Laboratory data

composition & method & bond length [Å] \\
\hline
Li3FeN2 (Ibam, fluorite-derived, Li(1) site, mean over 4 neighbours, for Li-N) & experiment & 2.16 \\
Bi2Mo3O12 (powder, ordered defect scheelite, Mo(1)-O(10) bond, for Mo-O) & experiment & 1.89 \\
NiS2 (Pa-3, pyrite, for Ni-S) & experiment & 2.4 \\
Sm3Fe5O12 (Ia-3d, garnet, dodecahedral site, shorter of two distances, for Sm-O) & experiment & 2.394 \\
MnSiO3 (clinopyroxene, tetrahedron mean, site SiA, for Si-O) & experiment & 1.633 \\
LaPt4Ge12 (Im-3, filled skutterudite, shorter edge of Ge4 ring, for Ge-Ge) & experiment & 2.5014 \\
Sc (shorter of two sets, 6 neighbours, for Sc-Sc) & experiment & 3.26 \\
RbMnCl3(H2O)2 (P-1, β, for Mn-O) & experiment & 2.21 \\
KCu(CN)2 (P21/c, for Cu-C) & experiment & 1.92 \\
Pb3O4 (P42/mbc, minium, Pb(II)-O, one shorter bond, for Pb-O) & experiment & 2.183 \\
ZnS (for Zn-S) & experiment & 2.342 \\
KYb(PO3)4 (P21/c, monoclinic, average, 7-coordinate Yb, for Yb-O) & experiment & 2.27 \\
Tl2Ba2CaCu2O8 (I4/mmm, tetragonal Tl-2212, for Cu-O, 298 K) & experiment & 1.9277 \\
Li0.5La0.5TiO3 (rhombohedral perovskite, two short bonds of square-planar Li site, for Li-O) & experiment & 1.81 \\
Fe (bcc, for Fe-Fe) & experiment & 2.482 \\
CdCl2 (CdCl2 type, for Cd-Cl) & experiment & 2.65 \\